Reported measurements

Researchers measured Si ((001) face, p-type, not corrected for image-force lowering, with CrSi2) and found that its Schottky barrier for holes is 0.44 eV.
When Hg0.78Cd0.22Te (p-type, with Al) is measured, the Schottky barrier for holes is 0.101 eV.
When SiC (P63mc, 6H, p-type, before anneal, with W) is measured, the Schottky barrier for holes is 1.8 eV.
Researchers measured GaAs (p-type, thick Ga, with Ga) and found that its Schottky barrier for holes is 0.44 eV.
When GaN ((0001) face, with Cs) is measured, the Schottky barrier for holes is 3.2 eV.
When GaAs ((110) face, in situ cleaved, p-type, with Ag) is measured, the Schottky barrier for holes is 0.35 eV.
When C (Fd-3m, diamond, p-type, with Au) is measured, the Schottky barrier for holes is 1.35 eV.
When Si (p-type Si, with CoSi2) is measured, the Schottky barrier for holes is 0.45 eV.
When Si (p-type Si, with Pd2Si) is measured, the Schottky barrier for holes is 0.35 eV.
When InAs (interface Fermi level above valence band maximum, with Au) is measured, the Schottky barrier for holes is 0.47 eV.
Researchers measured Si (back-sputtered surface, with PtSi, 300 K) and found that its Schottky barrier for holes is 0.2 eV.
Researchers measured Si ((111) face, type-A epitaxial interface, p-type, laterally homogeneous, with NiSi2, 298 K) and found that its Schottky barrier for holes is 0.45 eV.
Researchers measured GaAs (p-type, with Al, 300 K) and found that its Schottky barrier for holes is 0.56 eV.
Researchers measured InP (p-type, with Au) and found that its Schottky barrier for holes is 0.86 eV.
Researchers measured Si (p-type; thin platinum silicide layer forms at interface, with Pt) and found that its Schottky barrier for holes is 0.25 eV.